In the laboratory, HfB2 (ceramic, hot pressed, 95% dense, 298 K) shows a thermal conductivity of 104 W/(m K).
In the laboratory, S (amorphous, contains a little crystalline sulfur, 73 K) shows a thermal conductivity of 0.16 W/(m K).
According to lab measurements, GaN (film, thin epilayers, dislocation density 1e8-1e9 cm-2, approximate, 298 K) has a thermal conductivity of 150 W/(m K).
In the laboratory, PbSe (polycrystal, lattice part, n-type, 1% Sb doped, 300 K) shows a thermal conductivity of 2.6 W/(m K).
In the laboratory, WSi2 (ceramic, 1033 K) shows a thermal conductivity of 36.3 W/(m K).
In the laboratory, Au (commercial purity, 298 K) shows a thermal conductivity of 315 W/(m K).
In the laboratory, Re (hcp, 300 K) shows a thermal conductivity of 47.9 W/(m K).
According to lab measurements, Be (573 K) has a thermal conductivity of 129 W/(m K).
According to lab measurements, CrB2 (293 K) has a thermal conductivity of 22.4 W/(m K).
In the laboratory, Hg (polycrystal, solid, 150 K) shows a thermal conductivity of 30 W/(m K).
In the laboratory, B4C (ceramic, 2-5% porosity, 373 K) shows a thermal conductivity of 29.3 W/(m K).
According to lab measurements, Dy (298 K) has a thermal conductivity of 10.1 W/(m K).